Measured properties

Na2SO4 (printed as specific gravity) | measured | density 2.7 g/cm³
K2O2 (orthorhombic) | measured | density 2.4 g/cm³
Si3N4 (P63, polycrystal, β) | measured | density 3.2 g/cm³
HfO2 (film, as-deposited ALD film at 200 C, 9.63 nm thick, on Si-OH terminated Si) | measured | density 8.7 g/cm³
Bi (trigonal, 293 K) | measured | density 9.8 g/cm³
BaCO3 (Pnma, witherite, specific gravity of natural mineral) | measured | density 4.3 g/cm³
NaBrO3 (cubic, X-ray density) | measured | density 3.3 g/cm³
Eu2(SO4)3(H2O)8 (X-ray density) | measured | density 3 g/cm³
ThO2 | measured | density 9.9 g/cm³
CaMgAl(PO4)2(OH)(H2O)4 (Pbca, overite, calculated from X-ray cell) | measured | density 2.5 g/cm³
Ca2Al2SiO7 (P-421m, gehlenite) | measured | density 3.1 g/cm³
Ba2Ti9O20 (P-1, X-ray density) | measured | density 4.6 g/cm³